Reported measurements

Researchers measured Si (interstitial, deeper electron trap E2, for V) and found that its defect level below the conduction band is 0.46 eV.
When GaP (deep donor, for O) is measured, the defect level below the conduction band is 0.896 eV.
When Si (donor, interstitial Ta, for Ta) is measured, the defect level below the conduction band is 0.58 eV.
Researchers measured GaN (donor, for Mg) and found that its defect level below the conduction band is 0.6 eV.
When Ge (recombination level at dislocations, for dislocation) is measured, the defect level below the conduction band is 0.14 eV.
When GaAs (deep donor, activation energy of temperature-corrected electron concentration, for EL2 native defect) is measured, the defect level below the conduction band is 0.75 eV.
When InP (deep acceptor, for Fe) is measured, the defect level below the conduction band is 0.65 eV.
Researchers measured Ge (acceptor, fourth gold level Au(4), for Au) and found that its defect level below the conduction band is 0.04 eV.
Researchers measured Si (nitrogen-related level, float-zone n-type annealed at 750 C, for N) and found that its defect level below the conduction band is 0.17 eV.
When InP (deep donor, Ti3+/Ti4+ transition, for Ti) is measured, the defect level below the conduction band is 0.63 eV.
When SiC (6H, 0/+ transition, semi-insulating, for carbon vacancy, 77 K) is measured, the defect level below the conduction band is 1.84 eV.
Researchers measured Ge (donor, thermal ionization energy, for Sb) and found that its defect level below the conduction band is 0.0096 eV.
Researchers measured Ge (shallow state attributed to dislocation strain field, for dislocation) and found that its defect level below the conduction band is 0.09 eV.
Researchers measured Si (acceptor, tetrahedral interstitial site, for H) and found that its defect level below the conduction band is 0.6 eV.
Researchers measured Ge (donor or acceptor, type undetermined, for Cu) and found that its defect level below the conduction band is 0.26 eV.
When Si (interstitial site, two-electron state, negative U, for B) is measured, the defect level below the conduction band is 0.45 eV.
Researchers measured Ge (Fd-3m, diamond, shallow donor, for As) and found that its defect level below the conduction band is 0.014 eV.
When GaP (F-43m, zincblende, donor, P site, for Te) is measured, the defect level below the conduction band is 0.093 eV.
Researchers measured Si (A center, 0/- transition, approximate, for vacancy-oxygen pair) and found that its defect level below the conduction band is 0.2 eV.
When Si (ion-implanted at Si-SiO2 interface, for Cd) is measured, the defect level below the conduction band is 0.2 eV.
When Si (charge transition disputed, for vacancy-arsenic pair) is measured, the defect level below the conduction band is 0.46 eV.
When GaP (F-43m, zincblende, recombination centre, for Mg-O pair) is measured, the defect level below the conduction band is 0.14 eV.
When SrF2 (2+ ground state, optical photoionization threshold, for Yb, 298 K) is measured, the defect level below the conduction band is 3 eV.
Researchers measured SiC (F-43m, 3C, donor, K3 centre, for C vacancy) and found that its defect level below the conduction band is 0.73 eV.